PbFe₂Te₄ is a semiconductor whose band gap is 0.55 eV.

Pb₃Na is a metal, with no band gap.